In the laboratory, CoO (slightly cobalt-deficient Co1-xO) shows a density of 6.47 g/cm³.

In the laboratory, Ca3Cr2(SiO4)3 (uvarovite garnet) shows a density of 3.77 g/cm³.

In the laboratory, Ni11As8 (maucherite, calculated from X-ray cell) shows a density of 8.03 g/cm³.

According to lab measurements, CeSBr (Pbca, CeSI type, orthorhombic) has a density of 4.9 g/cm³.

In the laboratory, Mg (P63/mmc, hcp, 99.9% Mg, given as specific gravity, 293 K) shows a density of 1.738 g/cm³.

According to lab measurements, ThGe1.5 (distorted AlB2 type) has a density of 9.45 g/cm³.

According to lab measurements, Mn (γ) has a density of 6.37 g/cm³.

According to lab measurements, K4Fe(CN)6(H2O)3 (I41/a, kafehydrocyanite, calculated from X-ray cell) has a density of 1.89 g/cm³.

In the laboratory, ZrB2 (hexagonal, from X-rays) shows a density of 6.09 g/cm³.

In the laboratory, ZrN shows a density of 7.09 g/cm³.

According to lab measurements, Y2(SO4)3 has a density of 2.612 g/cm³.

According to lab measurements, BaGe2 (Pnma, orthorhombic BaSi2 type) has a density of 5.14 g/cm³.

In the laboratory, CaSO4(H2O)2 (monoclinic, 293 K) shows a density of 2.32 g/cm³.

In the laboratory, Ag0.81Ce3SnS7 (hexagonal, 530 K) shows a density of 5.095 g/cm³.

In the laboratory, BeSO4 shows a density of 2.43 g/cm³.

In the laboratory, Ca5(PO4)3F (P63/m, fluorapatite, natural Durango crystal, minor Na, rare-earth, Cl, 295 K) shows a density of 3.216 g/cm³.

According to lab measurements, CoFe2O4 has a density of 5.23 g/cm³.

According to lab measurements, MnY2S4 (Cmcm, orthorhombic) has a density of 3.94 g/cm³.

In the laboratory, NH4TcO4 shows a density of 2.73 g/cm³.

In the laboratory, LiF (293 K) shows a density of 2.6 g/cm³.

According to lab measurements, Kr (solid) has a density of 2.79 g/cm³.

In the laboratory, AlPO4(H2O)2 (P21/c, metavariscite) shows a density of 2.535 g/cm³.

In the laboratory, PtP2 (cubic) shows a density of 9.25 g/cm³.

According to lab measurements, Bi0.9Ho0.1FeO3 (ceramic, rhombohedral perovskite, X-ray density, nominal composition) has a density of 8.31 g/cm³.

According to lab measurements, VC (Fm-3m, NaCl type) has a density of 5.81 g/cm³.

In the laboratory, PtI4 (I41/a) shows a density of 6.064 g/cm³.

In the laboratory, HfC (cubic, theoretical density) shows a density of 12.76 g/cm³.

In the laboratory, Ru (P63/mmc, hcp, from lattice constants, 291 K) shows a density of 12.45 g/cm³.

According to lab measurements, KSr2Nb5O15 (tetragonal tungsten bronze) has a density of 5 g/cm³.

In the laboratory, Cu3TmS3 (P-3, trigonal) shows a density of 6.34 g/cm³.

In the laboratory, CaTiSiO5 (titanite) shows a density of 3.48 g/cm³.

According to lab measurements, N2 (β, hexagonal) has a density of 0.995 g/cm³.